Researchers measured Mg3Sb2 (hexagonal, density-of-states) and found that its hole mass is 0.57 m_e.
When GaAs (F-43m, zincblende, 300 K) is measured, the hole mass is 0.57 m_e.